[experimental] KMg3AlSi3O10(OH)2 (phlogopite, microwave or radio frequency, along c): static permittivity = 6
[experimental] BaTiO3 (ceramic, poled ceramic): static permittivity = 1200
[experimental] HFeO2 (goethite, mineral, radio to microwave frequency): static permittivity = 12
[experimental] BeO: static permittivity = 6.6
[experimental] NaCl (Fm-3m, NaCl type): static permittivity = 5.77
[experimental] C (cubic): static permittivity = 5.7
[experimental] Ba4.2(Sm0.5La0.5)9.2Ti18O54 (ceramic, microwave frequency): static permittivity = 93
[experimental] Al2O3 (ceramic, 96% purity substrate): static permittivity = 9.5
[experimental] Pb0.6Ba0.4Nb2O6 (ceramic, poled, along poling axis, constant stress): static permittivity = 1500
[experimental] BaF2 (Fm-3m, fluorite): static permittivity = 7.33
[experimental] BN (hexagonal, in the basal plane): static permittivity = 6.9
[experimental] NH4H2PO4 (z-cut, along c): static permittivity = 15.3
[experimental] Ta2O5 (amorphous, film, sputtered at 7.5 W/cm2, 0.3 Pa, O2 0.15): static permittivity = 25.5
[experimental] HfSSe (P-3m1, CdI2 type, from oscillator fit to reflectance, in the basal plane, 298 K): static permittivity = 37
[experimental] LaGaO3 (Pnma, orthorhombic, 298 K): static permittivity = 25
[experimental] PbZr0.43Ti0.47Mn0.0333Nb0.0667O3 (ceramic): static permittivity = 1050